Reported measurements

Gd3Rh2 (polycrystal, tetragonal Y3Rh2 type) by measurement -> magnetic order ferromagnetic
Cu2MnIn (Fm-3m, Heusler) by measurement -> magnetic order ferromagnetic
Dy(BrO3)3(H2O)9 by measurement -> magnetic order ferromagnetic
Nd2Fe13Co4 (R-3m, polycrystal, rhombohedral Th2Zn17 type) by measurement -> magnetic order ferromagnetic